Experiments find that Ag (at 385 nm, polished surface) has a reflectance of 81 %. Experiment gives Mo (at 10000 nm, polished, near-normal incidence) a reflectance of 94.5 %. Experiments find that Pd2Sb (Cmc21, at 546 nm, naldrettite, R1, in air) has a reflectance of 53.2 %. Experiments find that Te (at 700 nm, tellurium, R2 of bireflectance pair, polished section) has a reflectance of 63.5 %.